Measurements on SiC (acceptor, first of two levels, thermal activation energy at low concentration, for Be) yield a defect level above the valence band of 0.43 eV.
By experiment, one obtains for Si (electron-irradiated, for aluminium-related defect) a defect level above the valence band of 0.39 eV.
Measurements on Si (substitutional-interstitial pair, for Pt-Pt pair) yield a defect level above the valence band of 0.43 eV.
Measurements on Ge (acceptor, substitutional site, for Cu) yield a defect level above the valence band of 0.04 eV.
By experiment, one obtains for SiC (shallow acceptor, off-centre B on Si site, for B) a defect level above the valence band of 0.3 eV.
Measurements on Si (acceptor, deep level, for In) yield a defect level above the valence band of 0.16 eV.
By experiment, one obtains for Si (donor, +/0 transition, for divacancy) a defect level above the valence band of 0.173 eV.
By experiment, one obtains for Si (dominant recombination level in n-type, for Pt) a defect level above the valence band of 0.42 eV.
Measurements on GaN (deep acceptor, for C) yield a defect level above the valence band of 0.84 eV.
By experiment, one obtains for Ge (attributed to donor impurity + two vacancies complex, irradiated, for Bi-divacancy complex) a defect level above the valence band of 0.16 eV.
Measurements on GaAs (acceptor, extrapolated to zero concentration, for Ge) yield a defect level above the valence band of 0.0398 eV.
By experiment, one obtains for Ge (for Cu) a defect level above the valence band of 0.32 eV.
Measurements on CdSe (single donor (0/+), for Co) yield a defect level above the valence band of 0.15 eV.
Measurements on SrTiO3 (acceptor, Fe3+ on Ti site, linear fit extrapolated to 0 K, for Fe) yield a defect level above the valence band of 0.94 eV.
By experiment, one obtains for Si (acceptor, PtHx, for Pt-H complex) a defect level above the valence band of 0.31 eV.
By experiment, one obtains for ZnS (acceptor, Cr2+ to Cr1+, optical ionization energy including lattice relaxation, for Cr) a defect level above the valence band of 2.78 eV.
Measurements on Ge (acceptor, electron irradiated, for vacancy) yield a defect level above the valence band of 0.2 eV.
By experiment, one obtains for GaP (thermal ionization, for Mn) a defect level above the valence band of 0.4 eV.
By experiment, one obtains for Si (acceptor, for B) a defect level above the valence band of 0.046 eV.
Measurements on Si (interstitial Fe, deep level, p-type, for Fe) yield a defect level above the valence band of 0.39 eV.
By experiment, one obtains for Si (hole trap, quenched, for Cu) a defect level above the valence band of 0.41 eV.
By experiment, one obtains for CdTe (acceptor, for Li) a defect level above the valence band of 0.058 eV.
Measurements on SiC (acceptor, thermal activation energy at low concentration, for Al) yield a defect level above the valence band of 0.27 eV.
Measurements on Si (hole trap, Fe-related, quenched, Czochralski, for Fe) yield a defect level above the valence band of 0.3 eV.
By experiment, one obtains for AlN (acceptor, Mn3+/2+ level, for Mn) a defect level above the valence band of 2.6 eV.
Measurements on Si (donor, interstitial Fe, substitutional Ga, one of two configurations, for Ga-Fe pair) yield a defect level above the valence band of 0.23 eV.
Measurements on SiC (P63mc, film, 4H, acceptor; value depends on assumed temperature dependence of capture cross section, for Al) yield a defect level above the valence band of 0.2 eV.
Measurements on SiC (P63mc, 6H, acceptor, for B) yield a defect level above the valence band of 0.723 eV.
Measurements on Si (double donor, 2+/+, for vacancy) yield a defect level above the valence band of 0.13 eV.
By experiment, one obtains for Ge (isolated interstitial, 1 MeV electron-irradiated, for Ge interstitial) a defect level above the valence band of 0.42 eV.
By experiment, one obtains for Si (diamond, donor, C_i(0/+), for interstitial C) a defect level above the valence band of 0.29 eV.
By experiment, one obtains for Si (p-type, electron-irradiated, tentative assignment, for interstitial carbon-substitutional carbon pair) a defect level above the valence band of 0.12 eV.